formula & method & static permittivity \\
\hline
Li2CO3 (C2/c, monoclinic, at 166 kHz) & experiment & 4.9 \\
GaAs (F-43m, zincblende) & experiment & 12.56 \\
Cu3(OH)2(CO3)2 (azurite, at 50 Hz) & experiment & 6 \\
Ta2O5 (film, 100 nm gate dielectric film) & experiment & 21 \\
SiO2 (amorphous, fused quartz, same value 100 Hz to 25 GHz) & experiment & 3.78 \\
LiNbO3 (R3c, unclamped, congruent composition, along a) & experiment & 84 \\
ZnAl2O4 (Fd-3m, ceramic, spinel, microwave frequency, transparent SPS ceramic) & experiment & 8.71 \\
LiCl (at 1 MHz, 293 K) & experiment & 11 \\
BN (hexagonal, pyrolytic, from 100 Hz, along c, 298 K) & experiment & 3.4 \\
KBr (at 1 kHz, 293 to 298 K) & experiment & 5 \\
ZnSe (radar frequency) & experiment & 9 \\
LiH (Fm-3m, NaCl type) & experiment & 12.9 \\
BiFe0.99Zn0.01O3 (R3c, film, distorted perovskite R3c, at 100 kHz, sol-gel film annealed in O2) & experiment & 169 \\
Pb0.85Ca0.09Sr0.06Ti0.94Fe0.06O3 (ceramic, poled at 6 kV/mm, along poling axis, constant stress) & experiment & 175 \\
Y2O3 (film, reactively sputtered, 100-200 nm thick) & experiment & 11.5 \\
Yb2O3 (polycrystal, 298 K) & experiment & 12.6 \\